formula	Young's modulus (measured) [GPa]
Be17Nb2 (hR19)	320
MgO (along [111], 298 K)	348
Au (fcc, 60% cold worked)	77.2
Fe (bcc)	215.5